Reported measurements

[experimental] TlNO3: melting point = 482 K